formula, source, Curie temperature [K]
"Ni50Mn25Ga25 (Fm-3m, L2_1, approximate value)", measured, 370